Values from experiment

By experiment, one obtains for Fe2SiO4 a heat of fusion of 92.18 kJ/mol.
By experiment, one obtains for HgI2 (β, orthorhombic) a heat of fusion of 18.83 kJ/mol.
By experiment, one obtains for KReO4 a heat of fusion of 38.9 kJ/mol.
Measurements on LiH yield a heat of fusion of 22.1 kJ/mol.
Measurements on SeOCl2 yield a heat of fusion of 4.23 kJ/mol.
By experiment, one obtains for Ni a heat of fusion of 17.61 kJ/mol.
Measurements on BrCl (solid) yield a heat of fusion of 10.4 kJ/mol.
By experiment, one obtains for Al (Fm-3m, fcc) a heat of fusion of 10 kJ/mol.
By experiment, one obtains for LiH a heat of fusion of 23 kJ/mol.
Measurements on Cr2O3 (eskolaite) yield a heat of fusion of 130 kJ/mol.
By experiment, one obtains for Tc2O7 a heat of fusion of 48.1 kJ/mol.
By experiment, one obtains for AgBr a heat of fusion of 8.786 kJ/mol.
Measurements on Al (cubic) yield a heat of fusion of 10.92 kJ/mol.
By experiment, one obtains for K2S2O7 a heat of fusion of 21.2 kJ/mol.
Measurements on Na2CO3 yield a heat of fusion of 30 kJ/mol.
Measurements on BaO yield a heat of fusion of 58 kJ/mol.
By experiment, one obtains for HBr (cubic) a heat of fusion of 2.41 kJ/mol.
Measurements on SrSO4 yield a heat of fusion of 35.98 kJ/mol.
Measurements on Rb (Im-3m, A2 (bcc)) yield a heat of fusion of 2.184 kJ/mol.
By experiment, one obtains for WO3 a heat of fusion of 71.6 kJ/mol.
Measurements on Ca(PO3)2 yield a heat of fusion of 57.17 kJ/mol.
By experiment, one obtains for Re a heat of fusion of 33.229 kJ/mol.
Measurements on Zn (hcp) yield a heat of fusion of 7.3 kJ/mol.
Measurements on Sb2O3 yield a heat of fusion of 54.39 kJ/mol.
Measurements on Cu2O (cubic) yield a heat of fusion of 64 kJ/mol.
By experiment, one obtains for CoSi a heat of fusion of 66.94 kJ/mol.
Measurements on Sb yield a heat of fusion of 20.33 kJ/mol.
Measurements on TiO2 yield a heat of fusion of 64.9 kJ/mol.
Measurements on InCl yield a heat of fusion of 21.3 kJ/mol.
Measurements on Fe0.947O (wustite, in equilibrium with iron) yield a heat of fusion of 31.3 kJ/mol.
Measurements on Pb yield a heat of fusion of 4.9 kJ/mol.
Measurements on NH4I yield a heat of fusion of 20.9 kJ/mol.